Values from experiment

Task: give the experimental result for CuI (298 K).
Answer: formation enthalpy -68.2 kJ/mol

Q: What formation enthalpy has been measured for CdCl2 (298 K)?
A: -391 kJ/mol.

Q: What formation enthalpy has been measured for CuO?
A: -156.48 kJ/mol.

Task: give the experimental result for CrF3 (298 K).
Answer: formation enthalpy -1113.9 kJ/mol

Q: What formation enthalpy has been measured for WO2?
A: -562.8 kJ/mol.

Q: What formation enthalpy has been measured for KH (Fm-3m, rock-salt, 298 K)?
A: -57.7 kJ/mol.

Q: What formation enthalpy has been measured for KAlSi3O8 (microcline, 298 K)?
A: -3968.1 kJ/mol.

Task: give the experimental result for CeOCl (298 K).
Answer: formation enthalpy -1004 kJ/mol

Task: give the experimental result for H2SeO3 (P212121, orthorhombic, 298.15 K).
Answer: formation enthalpy -524 kJ/mol

Q: What formation enthalpy has been measured for AlCo (ξ)?
A: -110 kJ/mol.

Task: give the experimental result for KBF4 (I, 298.15 K).
Answer: formation enthalpy -1887 kJ/mol

Task: give the experimental result for NaOH (298 K).
Answer: formation enthalpy -428.02 kJ/mol

Q: What formation enthalpy has been measured for Bi2O3 (298 K)?
A: -576 kJ/mol.

Task: give the experimental result for Nd2O3 (A-type).
Answer: formation enthalpy -1809 kJ/mol

Q: What formation enthalpy has been measured for CrO3 (298 K)?
A: -590.76 kJ/mol.

Q: What formation enthalpy has been measured for VBr2 (298 K)?
A: -347.5 kJ/mol.